TiO₂ (rutile)
Band gap: 3.0 eV

copper(I) chromite
Band gap: 3.2 eV